formula	Young's modulus (experimental) [GPa]
SiC (CVD material, 298 K)	465
S	19.5
TiB2 (ceramic, hot pressed)	540
Si3N4 (amorphous, film, LPCVD film, Poisson's ratio 0.25 assumed)	290